AuSb2 (film, electrodeposited, 35 at.% Au, single phase by X-ray) by measurement -> microindentation hardness 320 kgf/mm²
Sc3Si5 by measurement -> microindentation hardness 897 kgf/mm²
MoB2 (100 g load) by measurement -> microindentation hardness 1280 kgf/mm²
Nb3B4 (load 30 g) by measurement -> microindentation hardness 2290 kgf/mm²
BP (cubic) by measurement -> microindentation hardness 3200 kgf/mm²
W2B (film, boride layer grown on W) by measurement -> microindentation hardness 2000 kgf/mm²
Cu (bulk value, large indentation depth) by measurement -> microindentation hardness 30 kgf/mm²
Mg2Sn by measurement -> microindentation hardness 138 kgf/mm²